Li2In2GeS6 has a bandgap of about 3.45 eV.

For NaInO2, the bandgap is around 3.9 eV.